composition, source, Schottky barrier for electrons [eV]
"Si (n-type, with Ti)", experimental, 0.51
"SiC (P63mc, 4H, Si face, zero-field barrier, with Au)", experimental, 1.73
"ZnSe (n-type, with Al, 300 K)", experimental, 0.74
"TiO2 (approximate, after annealing in air at 250 C for 1 h, with Ag)", experimental, 0.9
"GaAs ((110) face, n-type, air-exposed cleaved surface, unannealed, with Ag, I-V)", experimental, 0.95
"Si (earlier reports, (111) and (100) substrates, with NiSi)", experimental, 0.66
"Si (n-type Si, type A interface, with NiSi2)", experimental, 0.65
"GaN (n-type, with Ni)", experimental, 0.99